Laboratory data

composition	electron mass (measured) [m_e]
Ge (Fd-3m, diamond, density-of-states, 4 K)	0.55
InSb (Gamma6 band edge)	0.0139
SiC (cubic, average mass at X valley)	0.345
InAs (300 K)	0.027
Si (density-of-states, including six valleys)	1.08
ZnO (P63mc, wurtzite, density-of-states, 300 K)	0.27
Cd3P2 (1.1e+17 carriers per cm³, tetragonal, cyclotron mass, magnetic field parallel to c, in the basal plane)	0.045
SnO2 (film, degenerate n-type, undoped, carrier density up to about 2e20 per cm3, isotropic parabolic band assumed, 298 K)	0.35